Values from experiment

## ZnCl2 (298 K)
Experimental results
formation enthalpy: -417.9 kJ/mol

## KI (298 K)
Experimental results
formation enthalpy: -327.9 kJ/mol